| formula | formation enthalpy [kcal/mol], measured |
|---|---|
| ZnS (P63mc, wurtzite, 298 K) | -45 |
| LiHg | -20.8 |
| TlI (298 K) | -29.56 |
| CdSeO4 (298 K) | -151.3 |
| Cu3P | -32 |
| SnTe (Fm-3m, NaCl type, 298 K) | -14.5 |
| MnI2(H2O) (298 K) | -127.9 |
| Li2SiF6 (298 K) | -688.9 |
| Mn2.5N (ζ) | -24 |
| NaNO2 (298 K) | -85 |
| CoP (orthorhombic, 298 K) | -30 |
| PBr5 (298 K) | -54.6 |